When AlPO4 (monoclinic, calculated from X-ray cell, 463 K) is measured, the density is 2.179 g/cm³.
When RbCuZnS2 (tetragonal, X-ray density) is measured, the density is 4.34 g/cm³.
When Dy (hexagonal, 293 K) is measured, the density is 8.53 g/cm³.
Researchers measured HgSe (298 K) and found that its density is 8.26 g/cm³.
Researchers measured Ni0.9967O (rhombohedral, X-ray density, fully oxidised Ni foil, 299 K) and found that its density is 6.842 g/cm³.
When NaBSi2O6(H2O) (searlesite) is measured, the density is 2.46 g/cm³.
When Zn(BrO3)2(H2O)6 (cubic) is measured, the density is 2.566 g/cm³.
When MgB2O4(H2O)3 (pinnoite) is measured, the density is 2.2 g/cm³.
When WB2 (hexagonal) is measured, the density is 13.6 g/cm³.
When NH4VO3 (orthorhombic) is measured, the density is 2.326 g/cm³.
Researchers measured Tl2GeTe3 (orthorhombic, calculated from lattice parameters) and found that its density is 7.61 g/cm³.
Researchers measured TlBr (cubic) and found that its density is 7.54 g/cm³.
When NbS2 (R3m) is measured, the density is 4.54 g/cm³.
Researchers measured ZnSO4(H2O)7 (P212121, goslarite) and found that its density is 1.978 g/cm³.
Researchers measured Ag (given as specific gravity) and found that its density is 10.49 g/cm³.
Researchers measured Fe2Mo3O8 (P63mc, kamiokite, X-ray density from cell) and found that its density is 6.02 g/cm³.